Values from experiment

Q: What diffusion coefficient has been measured for Ti0.8883Zr0.1117 (bcc, impurity diffusion, for Mo, 1373 K)?
A: 2.86e-09 cm²/s.